Values from experiment

Researchers measured NiAlFeO4 and found that its Curie temperature is 470 K.

Researchers measured Ni2MnGe (approximate value) and found that its Curie temperature is 320 K.